Experimental results

compound, source, Curie-Weiss temperature [K]
Ho (along a), measured, 88